Laboratory data

| formula | isomer shift [mm/s], measured |
|---|---|
| CuFe2S3 (cubic, centre shift vs Fe, tetrahedral Fe2+, for Fe, 298 K) | 0.72 |
| CuFe2O4 (ceramic, cubic, against metallic iron, quenched from 1000 C, for Fe, 298 K) | 0.35 |
| Sb2O4 (α, Sb(V) site, relative to 121Sb in BaSnO3, for Sb, 80 K) | 0.3 |
| W (dilute 181Ta impurity in host metal (181W source), relative to Ta metal absorber, for Ta, 298 K) | -0.86 |